Experimental results

Q: What longitudinal speed of sound has been measured for Fe1.89Mg0.87Ca0.24Al2Si3O12 (Ia-3d, polycrystal, garnet, Hill average from single-crystal data)?
A: 8.2 km/s.

Q: What longitudinal speed of sound has been measured for (Mn0.02Fe0.64Mg0.23Ca0.11)3Al2Si3O12 (Ia-3d, garnet, along [110])?
A: 8.4 km/s.

Task: give the experimental result for BaF2 (along [111], 298 K).
Answer: longitudinal speed of sound 4.3 km/s

Task: give the experimental result for CaMg(CO3)2 (dolomite, isotropic polycrystal average).
Answer: longitudinal speed of sound 7.3 km/s

Task: give the experimental result for SiO2 (α-quartz, along [101], 298 K).
Answer: longitudinal speed of sound 6.5 km/s

Q: What longitudinal speed of sound has been measured for InAs?
A: 4.3 km/s.

Task: give the experimental result for Cu (approximate).
Answer: longitudinal speed of sound 5 km/s

Q: What longitudinal speed of sound has been measured for KI (298 K)?
A: 2.6 km/s.

Q: What longitudinal speed of sound has been measured for SrF2 (Fm-3m, fluorite, Hill average of single-crystal constants, 295 K)?
A: 5.2 km/s.

Task: give the experimental result for MgAl2O4 (isotropic average from single-crystal moduli, 500 K).
Answer: longitudinal speed of sound 9.8 km/s